Task: give the experimental result for Ga (along c, 293 K).
Answer: thermal conductivity 15.99 W/(m K)

Task: give the experimental result for Sc2SiO5 (Yb-doped laser crystal).
Answer: thermal conductivity 7.5 W/(m K)

Q: What thermal conductivity has been measured for Al2O3 (ceramic, 3-7% porosity, 1273 K)?
A: 5.93 W/(m K).

Q: What thermal conductivity has been measured for NaCl (sample pressed at 8000 atm, 83 K)?
A: 25.1 W/(m K).